{"formula": "U (298 K)", "source": "experimental", "Poisson's ratio": 0.21}
{"formula": "La (dhcp)", "source": "experimental", "Poisson's ratio": 0.28}